{"formula": "U0.8Th0.2Sb (Fm-3m, NaCl type)", "source": "experimental", "magnetic order": "ferromagnetic"}
{"formula": "V2O3", "source": "experimental", "magnetic order": "antiferromagnetic"}
{"formula": "GdCo2Si2", "source": "experimental", "magnetic order": "antiferromagnetic"}
{"formula": "YbRh2Si2 (zero magnetic field)", "source": "experimental", "magnetic order": "antiferromagnetic"}
{"formula": "EuGa2 (low-temperature phase, metamagnetic in applied field)", "source": "experimental", "magnetic order": "antiferromagnetic"}
{"formula": "BiMnO3 (monoclinic distorted perovskite)", "source": "experimental", "magnetic order": "ferromagnetic"}
{"formula": "Nd0.5Sr0.5MnO3 (charge-ordered insulating low-temperature state; ferromagnetic metal at higher temperature)", "source": "experimental", "magnetic order": "antiferromagnetic"}
{"formula": "CsCuCl3 (helical along c, 120 degree structure in plane)", "source": "experimental", "magnetic order": "antiferromagnetic"}
{"formula": "NdFe2Ge2", "source": "experimental", "magnetic order": "antiferromagnetic"}
{"formula": "CeCu2Ge2 (tetragonal)", "source": "experimental", "magnetic order": "antiferromagnetic"}
{"formula": "PrCu3Fe4O12 (perovskite)", "source": "experimental", "magnetic order": "antiferromagnetic"}
{"formula": "NdNiO3 (perovskite, bulk, low temperature)", "source": "experimental", "magnetic order": "antiferromagnetic"}
{"formula": "Fe2O3 (α (haematite), below 256 K; weakly ferromagnetic (canted) above)", "source": "experimental", "magnetic order": "antiferromagnetic"}
{"formula": "CoTiO3 (R-3, ilmenite, A-type)", "source": "experimental", "magnetic order": "antiferromagnetic"}
{"formula": "Cr75Fe25 (polycrystal, quenched from 1200 C)", "source": "experimental", "magnetic order": "ferromagnetic"}
{"formula": "FeF3 (with weak ferromagnetism)", "source": "experimental", "magnetic order": "antiferromagnetic"}
{"formula": "UPt3 (weak small-moment order, coexists with superconductivity)", "source": "experimental", "magnetic order": "antiferromagnetic"}
{"formula": "Fe64Al16Si20 (Im-3m, powder, bcc, disordered, mechanically alloyed, with some paramagnetic sites, 298 K)", "source": "experimental", "magnetic order": "ferromagnetic"}
{"formula": "Fe75P15C10 (amorphous)", "source": "experimental", "magnetic order": "ferromagnetic"}
{"formula": "LaCrO3 (powder)", "source": "experimental", "magnetic order": "antiferromagnetic"}
{"formula": "Fe (crystalline)", "source": "experimental", "magnetic order": "ferromagnetic"}
{"formula": "Li0.33V2O5 (β)", "source": "experimental", "magnetic order": "antiferromagnetic"}
{"formula": "Ba3Co2Fe24O41 (Z-type hexaferrite)", "source": "experimental", "magnetic order": "ferrimagnetic"}
{"formula": "NaMnAs (P4/nmm, PbFCl type)", "source": "experimental", "magnetic order": "antiferromagnetic"}
{"formula": "Mn0.976Ru0.024 (polycrystal, α-Mn)", "source": "experimental", "magnetic order": "antiferromagnetic"}
{"formula": "Rb2CrCl4 (I4/mmm, K2NiF4 type, moments in (001) plane)", "source": "experimental", "magnetic order": "ferromagnetic"}
{"formula": "Fe2O3 (R-3c, hematite, below the Morin transition; weak ferromagnet above it)", "source": "experimental", "magnetic order": "antiferromagnetic"}
{"formula": "GdAu2Si2", "source": "experimental", "magnetic order": "antiferromagnetic"}
{"formula": "Mn0.995CoGe1.005 (Pnma, polycrystal, TiNiSi type)", "source": "experimental", "magnetic order": "ferromagnetic"}
{"formula": "YCo5 (hexagonal, 298 K)", "source": "experimental", "magnetic order": "ferromagnetic"}
{"formula": "CoS2 (cattierite)", "source": "experimental", "magnetic order": "ferromagnetic"}
{"formula": "Fe2O3 (R-3c, haematite (α), weak parasitic ferromagnetism above 250 K)", "source": "experimental", "magnetic order": "antiferromagnetic"}